Reported measurements

Experiment gives Ti a linear thermal expansion coefficient of 9.41 10⁻⁶/K. Experiment gives ZrB2 (P6/mmm, AlB2 type) a linear thermal expansion coefficient of 6.8 10⁻⁶/K.